Laboratory data

| formula | quadrupole splitting [mm/s], experimental |
|---|---|
| BaFe11MnO19 (hexaferrite, 4f2 site, for Fe, 80 K) | 0.19 |
| Fe1.05Te (Fe1 site, magnetically ordered state, from sextet fit, for Fe, 4.2 K) | 0.25 |
| ZnS (P63mc, wurtzite, Fe2+ impurity in ZnS, for Fe, 300 K) | 0.8 |
| BaFe12O19 (hexaferrite, 12k site, for Fe, 80 K) | 0.4 |
| FeAl2O4 (for Fe, 77 K) | 2.81 |
| FeF2 (for Fe) | 2.9 |
| Fe3Si2O5(OH)4 (greenalite, Fe2+, for Fe, 298 K) | 2.75 |
| Li2.44Ti2.83Fe0.13O7 (Pnma, ramsdellite, octahedral Fe(II), 80% subspectrum; electrochemically lithiated, for Fe) | 2.71 |
| Fe7S8 (monoclinic pyrrhotite, six-peak spectrum 2, for Fe, 77 K) | 0.6 |
| Fe3(PO4)2(H2O)8 (vivianite, Fe(II) site with smaller splitting, for Fe, 80 K) | 2.59 |
| HfTe3O8 (for Te, 80 K) | 7.1 |
| FeOOH (γ (lepidocrocite), for Fe) | 0.55 |
| Nd0.7Ca0.3Mn0.95Fe0.05O3 (Pnma, polycrystal, orthorhombic perovskite, for Fe, 298 K) | 0.18 |
| Sn3(PO4)2 (for Sn) | 1.6 |
| FeTe1.50 (powder, doublet I of two, for Fe, 298 K) | 0.25 |
| YSr2Cu2.78Fe0.01(PO4)0.21O7 (Pmmm, polycrystal, species F, fivefold pyramidal Cu(2) site, for Fe, 298 K) | 0.49 |
| FeI2 (high-spin, for Fe, 77 K) | 0.82 |
| Fe(H2O)6SiF6 (for Fe, 298 K) | 3.385 |
| NbSn2 (for Sn) | 2.15 |
| Fe2O3 (R-3c, α, above Néel temperature, enriched to 60% 57Fe, for Fe, 1050 K) | 0.49 |
| LaFe4Sb12 (filled skutterudite, for Fe) | 0.374 |
| Ge0.70Te0.30 (amorphous, film, mean value, as-sputtered, for Te) | 5.57 |
| (Fe0.05Ni0.95)21Sn2B6 (Fm-3m, polycrystal, τ, site 2, as cast, nominal composition, for Fe) | 0.17 |
| Pr2Fe17 (6c site, quadrupole interaction eQVzz/2, for Fe, 85 K) | 0.03 |
| Mg0.89Fe0.11SiO3 (clinopyroxene, Fe2+ at octahedral M2 site, for Fe, 298 K) | 2.11 |
| Sr2Sn2(NO3)F7(H2O)2 (for Sn, 80 K) | 1.3 |
| Te81.7Ga13.3Sn5.0 (amorphous, mean of fitted distribution, second (distorted tetrahedral) Sn site, rapidly quenched, for Sn, 77 K) | 0.55 |
| FeTiO3 (ilmenite, natural lunar ilmenite within regolith, for Fe) | 0.7 |
| YBa2Cu2.95Fe0.05O7 (component D-2 (Cu1 site); oxygen-loaded at 723 K, oxygen content 7-x, for Fe, 298 K) | 1.17 |
| OsO2 (189Os 69.6 keV transition, given as e2qQ/4 of the 3/2 ground state, for Os) | 1.99 |
| CsAuI3 (I4/mmm, distorted perovskite, Au(I) site, for Au) | 4.58 |
| (XeF3)(BiF6) (for Xe) | 41.3 |